Laboratory data

## (PbMg0.3333Nb0.6667O3)0.71(PbTiO3)0.29 (poled, free (constant stress), in the basal plane)
Measured results
static permittivity: 1560

## ZnSe (cubic)
Measured results
static permittivity: 8.33

## BaZr0.35Ti0.65O3 (film, perovskite, polycrystalline 0.4 um film on Pt/Ti/SiO2/Si, zero field, low frequency, 293 K)
Measured results
static permittivity: 419

## SiO2 (hexagonal, in the basal plane, 298 K)
Measured results
static permittivity: 4.5

## TeO2 (tetragonal, in the basal plane, 298 K)
Measured results
static permittivity: 22.9

## La0.22Zr0.78O2 (film, at 1 MHz, annealed film)
Measured results
static permittivity: 12

## InP (approximate, microwave substrate)
Measured results
static permittivity: 12.2

## AlN (P63mc, wurtzite, at 8.5 GHz, 298 K)
Measured results
static permittivity: 8.15